Experimental results

composition & method & Debye temperature [K] \\
\hline
Li0.9Mo6O17 (purple bronze, calorimetric) & experiment & 410 \\
Cs (low temperature, calorimetric) & experiment & 43 \\
Bi (polycrystal, from polycrystalline elastic constants, isotropic averaging, elastic) & experiment & 111 \\
Hg (solid, from heat capacity near T = half theta, calorimetric) & experiment & 100 \\
HfRh3 (annealed 3 h at 1700 C, calorimetric) & experiment & 400 \\
Nb (approximate value) & experiment & 250 \\
NbN0.908 (47.6 at.% N, calorimetric) & experiment & 307 \\
Mg (mostly from low-temperature calorimetry) & experiment & 400 \\
ThS (average mass model, diffraction) & experiment & 233 \\
LiF (Fm-3m, NaCl type, from low-temperature heat capacity, calorimetric) & experiment & 732 \\
Ca (from heat capacity near T = half theta, calorimetric) & experiment & 230 \\
Tl (P63/mmc, α, A3) & experiment & 78.5 \\
Ba (bcc, low-temperature value) & experiment & 110 \\
La (α) & experiment & 151 \\
Na0.9Mo6O17 (calorimetric) & experiment & 290 \\
KZnF3 (Pm-3m, cubic perovskite, from Hill-average sound velocities, elastic, 295 K) & experiment & 437.3 \\
B (calorimetric) & experiment & 1320 \\
Cd (from specific heat between half and 1.5 times theta, calorimetric) & experiment & 165 \\
GaAs (measured at about half the Debye temperature) & experiment & 344 \\
MoC0.64 (η, hexagonal, calorimetric) & experiment & 536 \\
Nb (cubic, elastic, 0 K) & experiment & 276.6 \\
Bi (elastic) & experiment & 115 \\
K (from specific heat at very low temperatures, calorimetric) & experiment & 91 \\
La (α, elastic, 0 K) & experiment & 154 \\
InAs & experiment & 248 \\
V3.05Si (calorimetric) & experiment & 340 \\
RbF (Fm-3m, rocksalt, low-temperature limit, calorimetric) & experiment & 221 \\
KNiF3 (Pm-3m, perovskite, Hill average of measured single-crystal constants, elastic, 298 K) & experiment & 478 \\
GaAs & experiment & 346 \\
Ta (limit at 0 K, calorimetric) & experiment & 240 \\
Ru (calorimetric) & experiment & 550 \\
Si (extrapolated to 0 K, calorimetric) & experiment & 645 \\